Reported measurements

In the laboratory, Mn24Pd56P20 (amorphous) shows a density of 8.91 g/cm³. In the laboratory, Na3Mn5Si8O24 (C2/m, ungarettiite, measured specific gravity) shows a density of 3.52 g/cm³. In the laboratory, LiAlSiO4 (β-eucryptite) shows a density of 2.35 g/cm³. According to lab measurements, NH4Cr(SO4)2(H2O)12 (cubic alum) has a density of 1.718 g/cm³. According to lab measurements, RuS2 (Pa-3, laurite, pyrite type) has a density of 6 g/cm³. In the laboratory, Mg5(BO3)O(OH)5(H2O)2 (C2/m, wightmanite, measured specific gravity) shows a density of 2.59 g/cm³. In the laboratory, Al2O3 (R-3c, α (corundum)) shows a density of 3.9 g/cm³. According to lab measurements, KAlSi3O8 (adularia (monoclinic), mineral, given as specific gravity) has a density of 2.56 g/cm³. In the laboratory, Be3Al2Si6O18 (beryl, natural emerald, Cr/V-bearing) shows a density of 2.704 g/cm³. According to lab measurements, CsO2 (powder, tetragonal, X-ray density) has a density of 3.8 g/cm³. According to lab measurements, Rb2Te(S2O3)2(H2O)1.5 (Pbcn, orthorhombic) has a density of 2.96 g/cm³. In the laboratory, SiC (α, hexagonal) shows a density of 3.217 g/cm³. In the laboratory, BaAl12O19 (hexagonal) shows a density of 3.64 g/cm³. According to lab measurements, C (graphite, theoretical density) has a density of 2.26 g/cm³. In the laboratory, Pb0.939Tl0.061 (296 K) shows a density of 11.364 g/cm³. In the laboratory, Sr(Cr0.67U0.33)O3 (perovskite-type) shows a density of 6.459 g/cm³. In the laboratory, Sn11.49Bi12.39Se30 (monoclinic, calculated from X-ray cell) shows a density of 6.794 g/cm³. In the laboratory, Tc (P63/mmc, hcp, 293 K) shows a density of 11.5 g/cm³. According to lab measurements, NH4Al(SO4)2(H2O)12 has a density of 1.642 g/cm³. According to lab measurements, Ti2AlN (H phase, from X-ray lattice parameters) has a density of 4.3 g/cm³. According to lab measurements, TiB2 (theoretical full density) has a density of 4.52 g/cm³. In the laboratory, Ag (polycrystal, wrought, annealed) shows a density of 10.49 g/cm³. In the laboratory, VO2 (tetragonal) shows a density of 4.65 g/cm³. According to lab measurements, Cu2MnSnSe4 (tetragonal, X-ray density) has a density of 5.43 g/cm³. In the laboratory, MnCO3 (R-3c, rhodochrosite) shows a density of 3.5 g/cm³. According to lab measurements, Cd0.9Zn0.1Te (300 K) has a density of 5.78 g/cm³. According to lab measurements, Sc2Be3Si6O18 (bazzite) has a density of 2.8 g/cm³. In the laboratory, EuGe2 (hexagonal, EuGe2 type) shows a density of 6.67 g/cm³. In the laboratory, Bi (printed as specific gravity) shows a density of 9.78 g/cm³. According to lab measurements, FeAsS (arsenopyrite, specific gravity) has a density of 6.07 g/cm³. According to lab measurements, Pb (compressed, 293 K) has a density of 11.35 g/cm³. According to lab measurements, MgCr2O4 (Fd-3m, magnesiochromite (spinel)) has a density of 4.39 g/cm³.